Measured properties

Researchers measured Si (at 188 nm, polished surface) and found that its reflectance is 64 %.

When ZnS (P63mc, wurtzite, visible light) is measured, the reflectance is 17 %.

When Si (at 10000 nm) is measured, the reflectance is 28 %.

When Ag (at 2000 nm) is measured, the reflectance is 97 %.

When LiBr (at 48000 nm, reststrahlen peak maximum, 298 K) is measured, the reflectance is 74 %.

When Ni11As8 (at 650 nm, maucherite) is measured, the reflectance is 54.2 %.

When Cu3Se2 (P-421m, at 640 nm, umangite, R1 of bireflectance pair) is measured, the reflectance is 20.7 %.

Researchers measured Ti (at 308 nm) and found that its reflectance is 38 %.

Researchers measured FeS2 (Pa-3, at 600 nm, pyrite, in air, mean of natural samples) and found that its reflectance is 53.5 %.

When InSb (at 619.9 nm, derived from measured optical constants) is measured, the reflectance is 44.3 %.

When Al (at 251 nm, polished surface) is measured, the reflectance is 80 %.

When Pb10Ag3Sb11S28 (Pnma, at 580 nm, owyheeite, R1, lower of two polarisations) is measured, the reflectance is 37.4 %.

When Sb2S2O (at 546 nm, kermesite, along a) is measured, the reflectance is 25.1 %.

When Bi (at 546 nm, native bismuth) is measured, the reflectance is 66.7 %.

Researchers measured PbCuAsS3 (at 584 nm, seligmannite, natural mineral, As partly replaced by Sb, least principal value) and found that its reflectance is 30.4 %.

When NiAs2 (at 546 nm, rammelsbergite, R1 vibration direction, polished section in air) is measured, the reflectance is 56.8 %.

When Ge (at 206.6 nm, derived from measured dielectric function) is measured, the reflectance is 65.3 %.

When CaF2 (Fm-3m, at 10000 nm, fluorite, polished surface) is measured, the reflectance is 2 %.

When MnOOH (at 470 nm, manganite (γ), least principal value) is measured, the reflectance is 15 %.

When Au (film, at 1060 nm, typical mirror coating on glass) is measured, the reflectance is 98.2 %.

When CuS (P63/mmc, at 656 nm, covellite, in the basal plane) is measured, the reflectance is 5.9 %.

When GaAs (at 413.3 nm) is measured, the reflectance is 47 %.

When Cu (film, at 220 nm) is measured, the reflectance is 40 %.

When C (at 193 nm, diamond) is measured, the reflectance is 24.432 %.

Researchers measured Ni (at 600 nm, polished surface, 293 K) and found that its reflectance is 64.5 %.

Researchers measured Os (at 413 nm) and found that its reflectance is 63.9 %.

Researchers measured Sb2S3 (stibnite, white light, natural mineral, mean value) and found that its reflectance is 35.1 %.

Researchers measured W (at 1060 nm) and found that its reflectance is 60 %.

Researchers measured Cu3SbS4 (I-42m, at 580 nm, famatinite, R1, polished section) and found that its reflectance is 24.5 %.

When CuS (at 589.3 nm, strongly anisotropic, higher of two values) is measured, the reflectance is 24 %.

Researchers measured W (at 10600 nm, mainly polished surfaces, 298 K) and found that its reflectance is 98 %.

Researchers measured Ag (at 1240 nm) and found that its reflectance is 98.7 %.